composition & method & electronic permittivity \\
\hline
Cu2O (at 5 K or lower, 5 K) & experiment & 6.46 \\